Laboratory data

Experiment gives CdF2 (before shock compression) a unit cell of a = 5.384 Å.
Experiment gives Al2O3 (chi, hexagonal, hexagonal cell assignment, shorter c-axis cell) a unit cell of c = 8.64 Å.
Experiments find that LiAl(PO4)F (amblygonite) has a unit cell of a = 5.18 Å, b = 7.11 Å, c = 5.03 Å.
Experiments find that H3NBH3 (orthorhombic (low-temperature), 200 K) has a unit cell of c = 5.023 Å.